Nd(ClO4)3 was studied experimentally, and its Curie-Weiss temperature equals -48 K.
NdMn12 was studied experimentally, and its Curie-Weiss temperature equals -196 K.
As measured, MgMnO3 (high-pressure phase) is found to have a Curie-Weiss temperature of -36 K.
GdCo2B2 was studied experimentally, and its Curie-Weiss temperature equals 27.5 K.
As measured, Co0.997Ni0.003Sb3 (polycrystal, undoped CoSb3 susceptibility subtracted) is found to have a Curie-Weiss temperature of -11.17 K.
As measured, CuCr2Se3.2Br0.8 is found to have a Curie-Weiss temperature of 360 K.
PrRu4P12 (skutterudite, Curie-Weiss fit 150-300 K) was studied experimentally, and its Curie-Weiss temperature equals -7 K.
Mn(OH)2 (P-3m1, trigonal) was studied experimentally, and its Curie-Weiss temperature equals -28 K.
As measured, Rb2MoBr6 is found to have a Curie-Weiss temperature of -140 K.
As measured, HoAl is found to have a Curie-Weiss temperature of 17 K.
UNSe (P4/nmm, PbFCl type) was studied experimentally, and its Curie-Weiss temperature equals 43 K.
Dy0.2Ho0.8Al2 was studied experimentally, and its Curie-Weiss temperature equals 32 K.
As measured, (Gd0.667Ce0.333)4(La0.334Ba0.333Sr0.333)4Cu6O18.8 (annealed in N2 at 700 C, non-superconducting, oxygen content after annealing not determined) is found to have a Curie-Weiss temperature of -5.9 K.
As measured, EuTe is found to have a Curie-Weiss temperature of -6 K.
K3MoCl6 was studied experimentally, and its Curie-Weiss temperature equals -11 K.
As measured, Yb0.91Fe4Sb12 (filled skutterudite) is found to have a Curie-Weiss temperature of 57.7 K.
Fe0.11Co0.89As3 (Im-3, skutterudite) was studied experimentally, and its Curie-Weiss temperature equals -290 K.
HoGa2 (P6/mmm, AlB2 type) was studied experimentally, and its Curie-Weiss temperature equals 2 K.
As measured, CuCrMnO4 (spinel) is found to have a Curie-Weiss temperature of -259 K.
As measured, Ho2Ti2O7 (demagnetization corrected) is found to have a Curie-Weiss temperature of 1.9 K.
Pr (α, fit 15-290 K) was studied experimentally, and its Curie-Weiss temperature equals -22 K.
Cd0.2Co0.8Fe2O4 (Fd-3m, spinel) was studied experimentally, and its Curie-Weiss temperature equals 760 K.
NdMnO3 (Curie-Weiss fit 300-750 K) was studied experimentally, and its Curie-Weiss temperature equals 45 K.
As measured, Yb2Ti2O7 (Fd-3m, pyrochlore, approximate value) is found to have a Curie-Weiss temperature of 0.65 K.